| composition | unit cell, experimental |
|---|---|
| Np3Se4 (I-43d, Th3P4 type) | a = 8.83 Å |
| Tl2Ba2CaCu2O8 (Tl-2212, self-flux grown, nominal oxygen content) | c = 29.3 Å |
| Tl2SrFe(NO2)6 | a = 10.42 Å |
| SbTaO4 (stibiotantalite) | a = 4.911 Å, b = 11.81 Å, c = 5.535 Å |
| CdHg2 (I4/mmm, C11b) | a = 3.965 Å, c = 8.607 Å |
| Be (hexagonal) | a = 2.286 Å, c = 3.584 Å |
| Ag2BaGeSe4 (orthorhombic) | a = 7.058 Å |
| W0.3325Ta0.3325Mo0.1425Nb0.1425Ni0.05 (Im-3m, polycrystal, bcc, spark plasma sintered at 1700 °C, nominal composition, minor oxide inclusions) | a = 3.2 Å |
| Pr2Fe17N2.5 (R-3m, Th2Zn17 type) | a = 8.77 Å, c = 12.64 Å |
| CrB (orthorhombic (ξ)) | a = 2.969 Å |
| In2TeO6 (hexagonal) | a = 8.86 Å, c = 4.82 Å |
| Al50Cu45Ti5 (I4/mmm, Al3Ti type tetragonal, amorphous alloy annealed at 400 C for 8 h) | a = 3.84 Å, c = 8.61 Å |
| TlI (Pm-3m, CsCl type) | a = 4.18 Å |
| (La0.925Ca0.075)2CuO4 (orthorhombic) | a = 3.772 Å, b = 3.808 Å, c = 13.168 Å |
| CaSO4 (anhydrite) | a = 6.94 Å, b = 6.97 Å, c = 6.2 Å |
| BaH2 (PbCl2-like, Pbnm axis setting) | a = 7.829 Å, b = 6.788 Å, c = 4.167 Å |